Experimental results

When Ge (for Ge, 1003 to 1203 K) is measured, the activation energy of diffusion is 3.02 eV.